Values from experiment

| formula | magnetic order, experimental |
|---|---|
| Ca3FeRhO6 | antiferromagnetic |
| La0.67Ba0.22Sr0.11Mn0.8Fe0.2O3 (Pnma, polycrystal) | ferromagnetic |
| Fe2O3 (R-3c, hematite (α), below 263 K; weak ferromagnetism above) | antiferromagnetic |
| IrMnSb (semi-Heusler) | ferromagnetic |
| Cr2Ge2Te6 (bulk layered crystal) | ferromagnetic |
| Cs2FeBr5(H2O) (Pnma) | antiferromagnetic |
| CoFe2O4 (Fd-3m, spinel, inverse spinel) | ferrimagnetic |
| Ni53Mn25Al22 (10M martensite) | ferromagnetic |
| DyS | antiferromagnetic |
| UNiSi2 (Cmcm, CeNiSi2 type) | ferromagnetic |
| Fe2O3 (R-3c, α, hematite, corundum structure, weakly ferromagnetic (canted) above Morin transition) | antiferromagnetic |
| BiNiO3 (insulating, localized S = 1 spins, synthesized at 6 GPa) | antiferromagnetic |
| FePt3 (film, chemically disordered, disordered by ion irradiation) | ferromagnetic |
| DyPd2Si (Pnma, Fe3C type) | ferromagnetic |
| Yb3Pt4 (zero and low magnetic field) | antiferromagnetic |
| TbFeO3 (perovskite) | antiferromagnetic |